Values from experiment

formula & method & activation energy of ionic conduction [eV] \\
\hline
Ce0.8Nd0.2O1.9 (ceramic, approximate, grain interior, same value given for 10 and 20 mol% Nd, for O, 723 to 973 K) & experiment & 0.7 \\
Sr8La0.5Nd1.5(PO4)4(SiO4)2F2 (ceramic, apatite, from Arrhenius plot of sigma*T, sintered 72-83% dense, for F) & experiment & 1.03 \\
NaI (intrinsic) & experiment & 1.42 \\
Li10GeP2S12 (tetragonal, bulk lattice, approximate value, for Li) & experiment & 0.22 \\
H2O (film, cubic ice, dc conductivity of polycrystalline film, below about 200 K, for H) & experiment & 0.35 \\
NaAl11O17 (polycrystal, β-Al2O3, for Na) & experiment & 0.25 \\
CeO2 (lower temperature range, probably extrinsic, 873 to 1173 K) & experiment & 1.1 \\
LiNaSO4 (powder, α (bcc, high-temperature), dc conductivity, Li and Na both mobile, pressed powder) & experiment & 0.59 \\
(ThO2)0.95(CaO)0.05 (for O) & experiment & 1.1 \\
KAlSi3O8 (orthoclase, high-temperature branch above the conductivity kink, for K, 773 to 1073 K) & experiment & 0.87 \\
LiCl (low-temperature range, from ln(sigma) vs 1/T, 303 to 623 K) & experiment & 0.5903 \\
NaN3 (perpendicular to (100) plane, 503 to 673 K) & experiment & 0.87 \\
BaWO4 (at least partly ionic; lower range, probably extrinsic, 1103 to 1253 K) & experiment & 0.86 \\
PbI2 (lower temperature range, probably extrinsic, 423 to 548 K) & experiment & 0.41 \\
(Bi2O3)0.75(Y2O3)0.25 (dopant percentage taken as mol%, for O) & experiment & 0.6 \\
TlI (polycrystal, α, 436 to 673 K) & experiment & 0.63 \\
SrF2 (from sigma T fit, 973 to 1283 K) & experiment & 2.14 \\
La1.54Sr0.46Ga3O7.27 (melilite, approximate, total conductivity, below 400 °C, for O) & experiment & 0.85 \\
NaCl (undoped) & experiment & 1.13 \\
Zr0.85Ca0.15O1.85 (from fit of sigma, not sigma T; independent of oxygen pressure, for O) & experiment & 1.26 \\
(NH4)2SnCl6 (293 to 453 K) & experiment & 0.3 \\
Na3Sc2P3O12 (R-3c, NASICON, rhombohedral, for Na, 373 K) & experiment & 0.45 \\
Li3OCl (film, pulsed laser deposited film, for Li) & experiment & 0.36 \\
GaCl3 (polycrystal, 333 to 343 K) & experiment & 1.21 \\
Gd1.9Ca0.1Ti2O6.95 (Fd-3m, pyrochlore, for O) & experiment & 0.63 \\
Ag2Ga0.66P2S6 (amorphous, bulk glass, for Ag) & experiment & 0.48 \\
La0.8Sr0.2Ga0.8Mg0.2O2.8 (for O) & experiment & 1.15 \\
NH4H2PO4 (Cr2O7 doped, for H) & experiment & 0.6 \\
SiO2 (amorphous, film, from ion drift mobility, thermal oxide, for K) & experiment & 1.04 \\
SiO2 (quartz, extrinsic, impurity ions (probably Na, K, Li), in the basal plane) & experiment & 1.32 \\
PbCl2 (doped with 0.005 KCl) & experiment & 0.3852 \\
Rb4Cu16I7Cl13 (approximate, at and above ambient temperature, for Cu) & experiment & 0.1 \\